composition & method & refractive index \\
\hline
Ca2SiO4 (P21/c, at 589 nm, β (larnite), natural, middle principal value) & experiment & 1.7 \\
CaSO4(H2O)2 (at 671 nm, gypsum, greatest principal value, 285 K) & experiment & 1.5 \\
Al2(PO4)F2(OH)(H2O)7 (Fddd, at 589 nm, fluellite, natural, Stenna Gwyn, middle principal value) & experiment & 1.5 \\
Pb4Cu4Cl8(OH)8(H2O) (I4/mmm, at 589 nm, cumengeite, along c, 298 K) & experiment & 1.9 \\
Tb2O3 (at 589 nm, only one index listed) & experiment & 2 \\
Si (at 15000 nm) & experiment & 3.4 \\
Ge (infrared window) & experiment & 4 \\
(NH4)2B10O16(H2O)5 (at 589 nm, larderellite, middle principal value) & experiment & 1.5 \\
BN (film, at 541 nm, glassy film from B2H6 and NH3 in H2, deposited at 950 C) & experiment & 1.7 \\
ZnS (F-43m, at 656 nm, zincblende) & experiment & 2.3 \\
KNO3 (at 589 nm, saltpeter, greatest principal value) & experiment & 1.5 \\
InP (at 918 nm) & experiment & 3.5 \\
BaAl2Si2O8 (at 589 nm, celsian, natural mineral, 95 mol% celsian, greatest principal value) & experiment & 1.6 \\
BaF2 (Fm-3m, at 706.519 nm, fluorite) & experiment & 1.5 \\
Li2PtF6 (least principal value) & experiment & 1.6 \\
K2Mn2(SO4)3 (at 589 nm, only one index listed) & experiment & 1.6 \\